Laboratory data

Task: give the experimental result for Mg6Fe2(OH)16(CO3)(H2O)4 (sjoegrenite).
Answer: density 2.11 g/cm³

Task: give the experimental result for KAlSi3O8 (orthoclase, natural yellow crystal, Madagascar).
Answer: density 2.56 g/cm³

Task: give the experimental result for ThSe (Fm-3m, NaCl type, X-ray density).
Answer: density 10.18 g/cm³

Q: What density has been measured for ZnO (P63mc, zincite, specific gravity of mineral)?
A: 5.68 g/cm³.